Measured properties

composition	Young's modulus (measured) [GPa]
C (Fd-3m, film, diamond, CVD polycrystalline film, approximate, 1073 K)	820
AlN	346
W (bulk)	400
Pb(Mg0.3333Nb0.6667)0.7Ti0.3O3 (ceramic, after DC poling)	76.1
Cu (polycrystal, copper wire)	117.21
Sm (R-3m, α-Sm type, 298 K)	49.7
AlN (whisker)	344.5
SiO2 (amorphous, film)	83